Values from experiment

| formula | unit cell, measured |
|---|---|
| Ag2Se (high-temperature cubic, 523 K) | a = 4.983 Å |
| Ga0.49In0.51P | a = 5.65 Å |
| Ir3Si4 (Rh3Si4 type) | a = 18.87 Å, b = 3.679 Å, c = 5.774 Å |
| Na2Rb0.5Cs0.5C60 (fcc) | a = 14.148 Å |